Values from experiment

Researchers measured (NH4)2Mg(MoO4)2(H2O)2 (P21/c, kröhnkite type) and found that its density is 2.61 g/cm³.
When Sb2(HPO3)3 (P-1, triclinic) is measured, the density is 3.33 g/cm³.
When Cu (Fm-3m) is measured, the density is 8.934 g/cm³.
When PbMoO4 (X-ray density) is measured, the density is 6.95 g/cm³.